For ZrRhSi, the energy gap is zero. With an energy gap of around 1.6 eV, Zr3N4 (I-43d) is a semiconductor.